Values from experiment

- Ge (acceptor, for Cu): defect level above the valence band (experimental) 0.31 eV
- Ge (acceptor, for In, 6 K): defect level above the valence band (experimental) 0.012 eV
- Si (acceptor, for Zn): defect level above the valence band (experimental) 0.56 eV
- Si (dominant recombination level, n-type, for Pt): defect level above the valence band (experimental) 0.42 eV